Reported measurements

[lab-measured] Y3Fe4.81Al0.19O12 (along [100], 77 K): saturation magnetostriction = -1.45 10⁻⁶
[lab-measured] Ni0.792Fe0.208 (80 wt% Ni, along [111]): saturation magnetostriction = 0 10⁻⁶
[lab-measured] Ni (zero applied stress, contraction printed as magnitude): saturation magnetostriction = -40 10⁻⁶
[lab-measured] NiFe2O4 (along [100]): saturation magnetostriction = -42 10⁻⁶
[lab-measured] Y3Fe4.25Al0.75O12 (along [111], 77 K): saturation magnetostriction = -4.8 10⁻⁶
[lab-measured] Fe0.3Co0.7 (approximate; 70% Co): saturation magnetostriction = 90 10⁻⁶
[lab-measured] Mn0.98Fe1.86O4 (Fd-3m, spinel, along [100]): saturation magnetostriction = -35 10⁻⁶
[lab-measured] Fe0.934V0.066 (along [111], 293 K): saturation magnetostriction = -12 10⁻⁶
[lab-measured] Fe80.38Ga19.6C0.03 (value is (3/2)lambda100, not lambda100; water-quenched, along [100]): saturation magnetostriction = 396 10⁻⁶
[lab-measured] Ho3Fe5O12 (garnet, along [100], 298 K): saturation magnetostriction = -4 10⁻⁶
[lab-measured] Ni0.7824Cu0.1956Co0.022Fe2O4: saturation magnetostriction = -28 10⁻⁶
[lab-measured] Y3Fe5O12 (along [100]): saturation magnetostriction = -1.25 10⁻⁶
[lab-measured] Fe0.229Ni0.771 (slowly cooled, ordered, along [111], 298 K): saturation magnetostriction = 1.8 10⁻⁶
[lab-measured] Yb3Fe5O12 (garnet, along [111], 298 K): saturation magnetostriction = -4.5 10⁻⁶
[lab-measured] Fe0.959Ge0.041 (along [111], 293 K): saturation magnetostriction = -14 10⁻⁶
[lab-measured] (Fe0.06Co0.94)72.5Si12.5B15 (amorphous, as-quenched wire): saturation magnetostriction = -0.08 10⁻⁶
[lab-measured] Ni3Fe (polycrystal, atomically disordered, 298 K): saturation magnetostriction = 7 10⁻⁶
[lab-measured] CoFe2O4 (Fd-3m, spinel, bulk, approximate literature value, along [100]): saturation magnetostriction = -590 10⁻⁶
[lab-measured] Li0.5Al0.35Fe2.15O4 (spinel, along [111]): saturation magnetostriction = 0.2 10⁻⁶
[lab-measured] Ni3Fe (along [100], 298 K): saturation magnetostriction = 18 10⁻⁶
[lab-measured] Fe70Ru8Si6B16 (amorphous, melt-quenched ribbon, 298 K): saturation magnetostriction = 21.9 10⁻⁶
[lab-measured] Fe2.05Ti0.95O4 (Fd-3m, spinel, along [111], 77 K): saturation magnetostriction = 1300 10⁻⁶
[lab-measured] Co0.4Fe0.6 (along [111]): saturation magnetostriction = 8.7 10⁻⁶
[lab-measured] Ni0.587Fe0.413 (cooled at 1.2 C/h, more nearly ordered, along [100], 298 K): saturation magnetostriction = 21.1 10⁻⁶